[lab-measured] WTe2 (Pmn21, polycrystal, orthorhombic): Seebeck coefficient = -10 μV/K
[lab-measured] GdC2 (293 K): Seebeck coefficient = -7.35 μV/K
[lab-measured] HfSi2 (Cmcm, C49, 303 K): Seebeck coefficient = 30 μV/K
[lab-measured] Ir: Seebeck coefficient = 0.8 μV/K
[lab-measured] Sb (rhombohedral, along c, 100 K): Seebeck coefficient = 6 μV/K
[lab-measured] ZnO (film, n-type, Al-doped, c-axis oriented on Al2O3, deposited at 600 C, 1e18 carriers at 300 K, 600 K): Seebeck coefficient = -183 μV/K
[lab-measured] Al70Ni15Co15 (decagonal quasicrystal, along periodic axis, along c, 298 K): Seebeck coefficient = 3.5 μV/K
[lab-measured] ScS: Seebeck coefficient = 0.5 μV/K